Reported measurements

composition	zone-centre TO phonon (experimental) [THz]
BN	31.95
InAs (cubic)	6.57
AgF (Fm-3m, NaCl structure)	5.1
Si (highest optical mode at zone centre, degenerate with LO)	15.53